Reported measurements

| formula | density [g/cm³], experimental |
|---|---|
| Li2MnSnS4 (α, orthorhombic, calculated from X-ray cell) | 2.981 |
| CrCl2 (Pnnm, orthorhombic) | 2.878 |